Measured properties

| formula | unit cell, lab-measured |
|---|---|
| F (α, mC8, solid F2, below -227.6 C) | a = 5.5 Å, c = 7.28 Å |
| ZnIn2S4 (polytype XXIV_a) | c = 296.16 Å |
| TaP2 (NbAs2 type) | a = 8.87 Å, b = 3.267 Å, c = 7.497 Å |
| WO3 (α, monoclinic, 133 K) | a = 5.275 Å, b = 5.155 Å, c = 7.672 Å |
| Pb2Ti2O5F2 (Fd-3m, pyrochlore) | a = 10.372 Å |
| In2O3 (film, cubic, spray-pyrolysed, 0.04 mol/l In in solution) | a = 10.1 Å |
| Mn0.96Ti0.03S (Fm-3m, α, quenched from 1150 C) | a = 5.209 Å |
| Cu8SiSe6 (P4232, γ, 293 K) | a = 10.17 Å |
| Ni(OH)1.5Cl0.5 (CdI2 type) | a = 3.15 Å |
| Sr14GaAs11 (130 K) | a = 16.498 Å, c = 22.132 Å |
| FeOOH (goethite) | a = 4.602 Å, b = 9.961 Å, c = 3.026 Å |
| Ca10(PO4)6(OH)2 (apatite, prepared at 1000 °C) | a = 9.422 Å, c = 6.88 Å |
| KCa(NH2)3 | a = 6.767 Å, b = 11.68 Å, c = 6.624 Å |
| Na (Im-3m, bcc, equilibrium value at absolute zero) | a = 4.24 Å |
| TiO0.80 (Fm-3m, B1 (NaCl)) | a = 4.192 Å |
| Sr5(PO4)3OH (apatite) | c = 7.29 Å |